Reported measurements

| composition | unit cell, lab-measured |
|---|---|
| Ba0.95Ca0.05Ti0.95Zr0.05O3 (orthorhombic perovskite, coexists with tetragonal phase, 298 K) | a = 3.99 Å, b = 5.682 Å, c = 5.672 Å |
| Pd5As2 (orthorhombic unnamed mineral) | a = 11.261 Å, b = 3.857 Å, c = 11.346 Å |